Cu₃AsS₄ is characterized by a band gap of approximately 1.24 eV. Another example is CdGeAs₂, with a band gap of about 0.53 eV.